Experiments find that Co (fcc) has a Curie temperature of 1398 K. Experiment gives Mg0.8Fe2O3.3F0.7 (Fd-3m, ceramic, spinel) a Curie temperature of 693 K. Experiment gives FeH3(PO4)2(H2O)2.5 (powder, approximate, canted ferrimagnet) a Curie temperature of 27 K. Experiment gives LuFe2O4 (ferrimagnetic, approximate) a Curie temperature of 240 K. Experiment gives Dy (ferromagnetic to antiferromagnetic transition) a Curie temperature of 83.5 K. Experiment gives CrI3 a Curie temperature of 61 K. Experiments find that Sr1.85Sm0.15FeMoO6 (I4/m, polycrystal, tetragonal double perovskite) has a Curie temperature of 425 K. Experiment gives MnGa a Curie temperature of 600 K. Experiments find that Gd3Fe28.0Cr1.0 (C2/m, powder) has a Curie temperature of 507 K. Experiments find that BiMn0.95Fe0.05O3 (monoclinic phase I) has a Curie temperature of 109 K. Experiments find that Gd2Fe17C2.5 (R-3m, Th2Zn17 type, C content approximate) has a Curie temperature of 711 K. Experiment gives U0.34Th0.66Sb (approximate) a Curie temperature of 60 K. Experiments find that YbCu3Fe4O12 (perovskite, ferrimagnetic, approximate) has a Curie temperature of 240 K. Experiments find that CoCuFeMnNi (fcc) has a Curie temperature of 400 K. Experiment gives Ni52Mn22.2Ga25.8 a Curie temperature of 349 K. Experiment gives GdFe4As12 (Im-3, polycrystal, filled skutterudite, ferromagnetic-like transition) a Curie temperature of 56 K. Experiment gives La0.65Eu0.05Ba0.3MnO3 a Curie temperature of 324 K. Experiment gives TbN a Curie temperature of 38 K. Experiment gives EuO (Fm-3m, rock-salt, bulk) a Curie temperature of 69 K. Experiments find that Fe0.823Cr0.177 has a Curie temperature of 951 K. Experiments find that Dy (P63/mmc, hcp) has a Curie temperature of 88.3 K. Experiment gives Pr2Fe17 (R-3m, polycrystal, rhombohedral) a Curie temperature of 286 K. Experiment gives Tb(OH)3 a Curie temperature of 3.71 K. Experiments find that ErFe10V2 has a Curie temperature of 505 K.